composition, source, density [g/cm³]
"GaS (P63/mmc, hexagonal, layered)", measured, 3.86
"P (amorphous, red, average for commercial red phosphorus, almost entirely amorphous)", measured, 2.16
Ni6Fe2(OH)16CO3(H2O)4 (reevesite), measured, 2.88
Na (293 K), measured, 0.968
"Li2SO4 (α, monoclinic)", measured, 2.21
Sc2(SO4)3, measured, 2.579
"Cu2BaGeS4 (trigonal, calculated from X-ray cell)", measured, 4.473
"SiO2 (amorphous, 293 K)", measured, 2.202
"CuFeS2 (I-42d, chalcopyrite, specific gravity of mineral)", measured, 4.2
"Al2SiO5 (Pnnm, andalusite)", measured, 3.18
DyAl (rhombic), measured, 6.783
Na2Cr2O7(H2O)2 (monoclinic), measured, 2.35
"NiSO3(H2O)6 (R3, hexagonal)", measured, 2.027
"Fe0.942Si0.058 (3 wt% Si, grain-oriented)", measured, 7.67
"K2Ti(IO3)6 (R-3, calculated from X-ray cell)", measured, 4.69
"Ag (silver, 298 K)", measured, 10.5
HgTe, measured, 8.1
"SrFe12O19 (P63/mmc, magnetoplumbite)", measured, 5.14
"Sn (given as specific gravity, 298 K)", measured, 7.28
"NaAlSi3O8 (P-1, albite, natural, Ab 96.4 mol%)", measured, 2.6266
"Sb (grey, 293 K)", measured, 6.68
"Si3N4 (amorphous, film, CVD from SiH4+NH3 at 950 C)", measured, 2.82
DyB66 (theoretical density), measured, 2.71
"Mn(OH)2 (P-3m1, pyrochroite)", measured, 3.25
"Cu2SrGeS4 (trigonal, directly measured, not X-ray)", measured, 4
W2C (298 K), measured, 17.2
Pd3P, measured, 10.275
Ca4Fe2(PO4)4(OH)2(H2O)3 (xanthoxenite), measured, 2.8
Li2SnS3 (monoclinic), measured, 3.507
Na2V6O16(H2O)3 (barnesite), measured, 3.15
Pt0.823Ru0.177 (composition converted from weight percent), measured, 19.94
"Pb (Fm-3m, calculated from unit cell, 293 K)", measured, 11.339